Experimental results

LiTaO3 (at 633 nm, r33, 303 K) | lab-measured | Pockels coefficient 30.3 pm/V
LiTaO3 (r33, 0.02% Fe-doped) | lab-measured | Pockels coefficient 33 pm/V
GaAs (r41 (only independent component in -43m)) | lab-measured | Pockels coefficient 1.6 pm/V
NH4H2PO4 (at 632.8 nm, r41, unclamped) | lab-measured | Pockels coefficient 24 pm/V